Task: give the experimental result for Al6(BO3)5F3 (P63/m, jeremejevite).
Answer: density 3.3 g/cm³

Q: What density has been measured for AcOCl (tetragonal)?
A: 7.2 g/cm³.

Q: What density has been measured for Al2O3 (R-3c, corundum, initial bulk density of shock-wave sample)?
A: 4 g/cm³.

Task: give the experimental result for Pb (0 K).
Answer: density 12 g/cm³

Task: give the experimental result for ZnBr2 (hexagonal, 298 K).
Answer: density 4.5 g/cm³

Task: give the experimental result for CsPbCl3 (Pm-3m, cubic perovskite, 323 K).
Answer: density 4.2 g/cm³

Task: give the experimental result for MgF2 (P42/mnm, sellaite).
Answer: density 3.2 g/cm³

Q: What density has been measured for CsSrI3 (Eu-doped)?
A: 4.2 g/cm³.

Task: give the experimental result for Zn3(AsO4)2(H2O)8 (C2/m, koettigite).
Answer: density 3.3 g/cm³

Q: What density has been measured for Fe0.879Si0.121 (6.5 wt% Si alloy)?
A: 7.5 g/cm³.

Q: What density has been measured for Ba (printed as specific gravity, 293 K)?
A: 3.6 g/cm³.

Q: What density has been measured for Al2O3 (ceramic, high-density alumina)?
A: 3.9 g/cm³.

Q: What density has been measured for Mg0.32Mg2.36Fe0.48Al0.16Al1.28Si2.72O10(OH)2(H2O)4 (vermiculite)?
A: 2.4 g/cm³.

Task: give the experimental result for MnSO4(H2O)7 (mallardite, synthetic, specific gravity).
Answer: density 1.8 g/cm³

Q: What density has been measured for B(OH)3?
A: 1.5 g/cm³.

Q: What density has been measured for Fe2O3 (hematite, average for mineral)?
A: 5.3 g/cm³.

Q: What density has been measured for SiO2 (keatite, tetragonal)?
A: 2.5 g/cm³.

Task: give the experimental result for NbC (Fm-3m, NaCl type, X-ray density).
Answer: density 7.8 g/cm³

Task: give the experimental result for Rb2SiF6 (cubic, 293 K).
Answer: density 3.3 g/cm³

Task: give the experimental result for UF4(H2O)2.5.
Answer: density 4.7 g/cm³

Q: What density has been measured for Ca0.47Na0.53Mg0.31Fe0.22Al0.49Si1.98O6 (omphacite, natural mineral)?
A: 3.4 g/cm³.

Q: What density has been measured for UAl2 (face-centered cubic)?
A: 8.1 g/cm³.

Q: What density has been measured for TiC (Fm-3m, B1, calculated from X-ray lattice constant)?
A: 4.9 g/cm³.

Task: give the experimental result for ZnO (P63mc, zincite, natural mineral, contains Mn).
Answer: density 5.7 g/cm³